Measured properties

Experiment gives SiO2 (α phase, hexagonal, 298 K) a unit cell of a = 4.913 Å, c = 5.405 Å.